[experimental] Cr0.92W0.08 (approximate, minimum of liquidus curve): melting point = 1800 °C
[experimental] CaCl2: melting point = 770 °C
[experimental] Ta (Im-3m, bcc): melting point = 3020 °C
[experimental] Cs2Mo3O10 (after dehydration of the monohydrate): melting point = 535 °C
[experimental] Cs: melting point = 28 °C
[experimental] U0.8Pu0.2N (Fm-3m, rock salt, needs N2 overpressure to avoid dissociation): melting point = 2800 °C
[experimental] ScI3 (vapour pressure above 1 atm): melting point = 945 °C
[experimental] PbSe (rock salt): melting point = 1060 °C